Experimental results

| compound | magnetic order, lab-measured |
|---|---|
| Ga0.937Mn0.063N (P63mc, film, wurtzite) | ferromagnetic |
| La0.45Sr0.55MnO3 (film, tetragonal perovskite, A-type, strained epitaxial film on SrTiO3 (001)) | antiferromagnetic |
| NiS (below first-order transition from paramagnetic metal) | antiferromagnetic |
| PdCo (fcc) | ferromagnetic |
| TmNi2B2C (coexists with superconductivity) | antiferromagnetic |
| Fe2O3 (hematite, easy-plane type with weak ferromagnetism above 260 K) | antiferromagnetic |
| HoFeO3 (orthorhombic distorted perovskite, Fe spins slightly canted, weak ferromagnetism) | antiferromagnetic |
| UAs (2q structure, below 61 K) | antiferromagnetic |